Laboratory data

composition	linear thermal expansion coefficient (experimental) [10⁻⁶/K]
SiC (6H, along a, 298 K)	2.9
BaZr0.8Y0.2O3 (ceramic, cubic perovskite, wet air, oxygen-deficient (3-delta), 373 to 1073 K)	9.7
Os (along c, 623 K)	7.1
Al	23.7